Experiment gives TeO2 (P41212, at 633 nm, paratellurite, r41, unclamped) a Pockels coefficient of 0.62 pm/V.